Values from experiment

ThC was studied experimentally, and its melting point equals 2500 °C.
As measured, Ni (fcc) is found to have a melting point of 1453 °C.
Ni0.894Cr0.106 (nominal Ni-9.5 wt% Cr) was studied experimentally, and its melting point equals 1429 °C.
As measured, Pt0.851Ni0.149 (solidus) is found to have a melting point of 1740 °C.
As measured, CrF4 is found to have a melting point of 277 °C.
As measured, SrSi2 is found to have a melting point of 1150 °C.
ScF3 was studied experimentally, and its melting point equals 1530 °C.
InAsS3 (incongruent) was studied experimentally, and its melting point equals 740 °C.
As measured, Ce2SnSe4 (incongruent) is found to have a melting point of 870 °C.
As measured, Pd3Be is found to have a melting point of 960 °C.
Bi2O3 (Fm-3m, δ (cubic fluorite)) was studied experimentally, and its melting point equals 825 °C.
AlSb (F-43m, zincblende) was studied experimentally, and its melting point equals 1065 °C.